composition & method & unit cell \\
\hline
Hf2SC (P63/mmc) & experiment & a = 3.36 Å, c = 11.99 Å \\
U (Im-3m, γ, bcc) & experiment & a = 3.525 Å \\
Cs2SnCl6 (Fm-3m, K2PtCl6 type) & experiment & a = 10.35 Å \\
HgS (cinnabar) & experiment & a = 4.148 Å, c = 9.496 Å \\